Reported measurements

formula & method & elastic constant C13 [GPa] \\
\hline
LiAlSi2O6 (spodumene, 298 K) & experiment & 64 \\
CaMgSi2O6 (diopside, 298 K) & experiment & 81 \\